When InAs (direct, from linear extrapolation of squared absorption coefficient, optical absorption, 298 K) is measured, the optical gap is 0.35 eV.
Researchers measured WO3 (amorphous, film, sputtered without substrate bias, (alpha h nu)^2 extrapolation, optical transmittance) and found that its optical gap is 2.81 eV.
Researchers measured SiC (P63mc, 4H, indirect exciton energy gap, exciton binding energy not added) and found that its optical gap is 3.27 eV.
Researchers measured TmC82 (endohedral fullerene Tm@C82, Cs isomer, Cs cage isomer, absorption onset, optical conductivity onset) and found that its optical gap is 0.6 eV.
When ZnSc2S4 (Fd-3m, spinel, optical absorption) is measured, the optical gap is 2.1 eV.
Researchers measured Si0.851H0.149 (amorphous, film, a-Si:H, 14.9% H, LPCVD at 420 C, Tauc plot) and found that its optical gap is 1.68 eV.
When LaCuOS (film, 2.2e+20 carriers per cm³, p-type) is measured, the optical gap is 3.2 eV.
When Ga2O3 (C2/m, β, optical absorption) is measured, the optical gap is 4.7 eV.
Researchers measured CdS (P63mc, wurtzite, absorption edge for E perpendicular to c, photoconductivity spectra, in the basal plane, 4.2 K) and found that its optical gap is 2.58 eV.
When Cu2O (film, passive film) is measured, the optical gap is 1.86 eV.
Researchers measured MoTe2 (optical measurements) and found that its optical gap is 1.03 eV.
When NiO (crystalline, direct) is measured, the optical gap is 3.8 eV.
Researchers measured ZnIn2S4 and found that its optical gap is 2.6 eV.
When BiOBr (powder, hierarchical microspheres assembled from nanoplates) is measured, the optical gap is 2.64 eV.
Researchers measured GaAs (amorphous, film, annealed; photon energy where absorption coefficient is 100 cm-1, 298 K) and found that its optical gap is 0.59 eV.
Researchers measured LiCl (band gap or two-photon absorption threshold) and found that its optical gap is 10.0 eV.
Researchers measured Cu3BiS3 (film, direct allowed, annealed at 673 K, optical absorption Tauc plot) and found that its optical gap is 1.58 eV.
When CdTe (film, cubic, electrodeposited, Tauc plot) is measured, the optical gap is 1.51 eV.
Researchers measured TiO2 (tetragonal, in the basal plane, 0 K) and found that its optical gap is 3.04 eV.
When Cu2O (optical absorption, 300 K) is measured, the optical gap is 2.0 eV.
When VO2 (film, indirect, undoped, 180 nm film on sapphire, approximate, ellipsometry, 298 K) is measured, the optical gap is 0.35 eV.
When Zn0.98Ni0.02O (film, nominal 2% Ni doping, Tauc plot) is measured, the optical gap is 3.26 eV.
When Li0.056V2O5 (film, indirect, polycrystalline, 5 nm grains, optical absorption extrapolation) is measured, the optical gap is 2.24 eV.
When SnO2 (film, photochemically deposited at room temperature) is measured, the optical gap is 3.2 eV.